{"formula": "PbMoO4 (tetragonal)", "source": "lab-measured", "elastic constant C11 [GPa]": 109.2}
{"formula": "RbBr (300 K)", "source": "lab-measured", "elastic constant C11 [GPa]": 31.51}
{"formula": "GaAs (F-43m, zincblende)", "source": "lab-measured", "elastic constant C11 [GPa]": 120.9}
{"formula": "Cd0.52Zn0.48Te (F-43m, zincblende)", "source": "lab-measured", "elastic constant C11 [GPa]": 61.7}
{"formula": "V (293 K)", "source": "lab-measured", "elastic constant C11 [GPa]": 227.9}
{"formula": "LiH (7Li isotope, adiabatic, 298 K)", "source": "lab-measured", "elastic constant C11 [GPa]": 67.2}
{"formula": "GaAs (F-43m, zincblende, pure)", "source": "lab-measured", "elastic constant C11 [GPa]": 118.1}
{"formula": "SiO2 (α-quartz, 298 K)", "source": "lab-measured", "elastic constant C11 [GPa]": 86.6}
{"formula": "FeSO4(H2O)7 (monoclinic, unique axis along z)", "source": "lab-measured", "elastic constant C11 [GPa]": 34.9}
{"formula": "Si3N4 (amorphous, film, isotropic PECVD film, 497 nm thick, density 2.5 g/cm3)", "source": "lab-measured", "elastic constant C11 [GPa]": 185}
{"formula": "SiO2 (alpha quartz)", "source": "lab-measured", "elastic constant C11 [GPa]": 86.05}
{"formula": "Nb (Im-3m, bcc, 300 K)", "source": "lab-measured", "elastic constant C11 [GPa]": 246.5}
{"formula": "SrTiO3 (cubic, 298 K)", "source": "lab-measured", "elastic constant C11 [GPa]": 315.6}
{"formula": "Si (80 K)", "source": "lab-measured", "elastic constant C11 [GPa]": 168}
{"formula": "Pt (cubic)", "source": "lab-measured", "elastic constant C11 [GPa]": 346.7}
{"formula": "Co2SiO4 (olivine, 298 K)", "source": "lab-measured", "elastic constant C11 [GPa]": 307.8}
{"formula": "W (Im-3m, bcc)", "source": "lab-measured", "elastic constant C11 [GPa]": 533}
{"formula": "Ca10(PO4)6F2 (fluorapatite, 298 K)", "source": "lab-measured", "elastic constant C11 [GPa]": 141}
{"formula": "Sn (white tin, 288 K)", "source": "lab-measured", "elastic constant C11 [GPa]": 75.29}
{"formula": "Gd3Sc2Ga3O12", "source": "lab-measured", "elastic constant C11 [GPa]": 269}
{"formula": "MnO (cubic, 298 K)", "source": "lab-measured", "elastic constant C11 [GPa]": 223}
{"formula": "Be (P63/mmc, hcp, 298 K)", "source": "lab-measured", "elastic constant C11 [GPa]": 295.4}
{"formula": "C (graphite, 293 K)", "source": "lab-measured", "elastic constant C11 [GPa]": 1160}
{"formula": "Mo (bcc)", "source": "lab-measured", "elastic constant C11 [GPa]": 450}
{"formula": "W (293 K)", "source": "lab-measured", "elastic constant C11 [GPa]": 523}
{"formula": "Nb (298 K)", "source": "lab-measured", "elastic constant C11 [GPa]": 245.5}
{"formula": "Al (adiabatic, 223 K)", "source": "lab-measured", "elastic constant C11 [GPa]": 110.12}
{"formula": "Ta (Im-3m, bcc, 300 K)", "source": "lab-measured", "elastic constant C11 [GPa]": 265}
{"formula": "KCN (cubic, 298 K)", "source": "lab-measured", "elastic constant C11 [GPa]": 19.4}
{"formula": "Mg0.94Fe0.06SiO3 (orthorhombic pyroxene, 298 K)", "source": "lab-measured", "elastic constant C11 [GPa]": 229.3}
{"formula": "K2.89Li1.55Nb5.11O15 (tetragonal, constant electric field)", "source": "lab-measured", "elastic constant C11 [GPa]": 220}
{"formula": "La3Ga5SiO14 (langasite, 298 K)", "source": "lab-measured", "elastic constant C11 [GPa]": 188.9}